Ne (Fm-3m, fcc, below -243.59 C) was studied experimentally, and its unit cell equals a = 4.462 Å.

In5Bi3 (tetragonal) was studied experimentally, and its unit cell equals a = 8.544 Å, c = 12.68 Å.

As measured, Ba6Y2Ti4O17 (P63/mmc, 12H) is found to have a unit cell of a = 5.931 Å, c = 29.524 Å.

As measured, Ba16.5Ta9S39 (R-3m, powder) is found to have a unit cell of a = 6.883 Å, c = 41.83 Å.

NaFe3Al6(Si6O18)(BO3)3O3F (R3m, buergerite) was studied experimentally, and its unit cell equals a = 15.869 Å, c = 7.188 Å.

As measured, Mn3Ga4(H2O)6(PO4)6 (monoclinic) is found to have a unit cell of a = 8.947 Å, b = 10.148 Å, c = 13.554 Å.

As measured, FeH0.7 (ε (hcp), quenched, hydrogenated at 6.7 GPa, 80 K) is found to have a unit cell of a = 2.686 Å, c = 4.38 Å.

As measured, BaMoO3 (perovskite, cubic or pseudocubic cell) is found to have a unit cell of a = 4.04 Å.

Ba0.5Sr1.5K0.4Na0.6Nb5O15 (ceramic, tetragonal tungsten bronze) was studied experimentally, and its unit cell equals a = 12.414 Å, c = 3.933 Å.

As measured, Bi2Sr3Co2O9 is found to have a unit cell of c = 29.85 Å.

SOCl2 was studied experimentally, and its unit cell equals a = 8.837 Å, b = 5.803 Å, c = 7.586 Å.

As measured, CaAl3(PO4)2(OH)5(H2O) (crandallite, triclinic dimorph) is found to have a unit cell of a = 7.01 Å, b = 9.819 Å, c = 9.697 Å.

WC (hexagonal) was studied experimentally, and its unit cell equals a = 2.9 Å, c = 2.8 Å.

As measured, Sm0.6Zr0.4Fe10Si2 (I4/mmm, powder, ThMn12 type, nominal composition) is found to have a unit cell of a = 8.394 Å, c = 4.744 Å.

AgGaSe2 (I-42d, powder, chalcopyrite, 301 K) was studied experimentally, and its unit cell equals a = 5.991 Å, c = 10.885 Å.

As measured, CsGaHP3O10 (orthorhombic) is found to have a unit cell of a = 11.763 Å, b = 4.965 Å, c = 15.722 Å.